Experimental results

- Ba0.85Ca0.15Zr0.1Ti0.9O3 (film, tetragonal, at 1 kHz, maximum near zero bias field, epitaxial film on SrTiO3, clamped, along [110], 298 K): static permittivity (experimental) 546
- BaTiO3 (hexagonal, approximate, 298 K): static permittivity (experimental) 100
- ZnAl2O4 (Fd-3m, ceramic, spinel, microwave frequency): static permittivity (experimental) 8.5
- Li2B4O7 ((110) cut, <001> propagation SAW substrate): static permittivity (experimental) 9.5
- YBa2SnO5.5 (at 10 MHz, 300 K): static permittivity (experimental) 10
- LiTaO3 (point group 3m, in the basal plane): static permittivity (experimental) 41
- BaZrO3 (ceramic, perovskite): static permittivity (experimental) 40
- LiNbO3 (unclamped, congruent, 1 mol% ZrO2, along c, 298 K): static permittivity (experimental) 35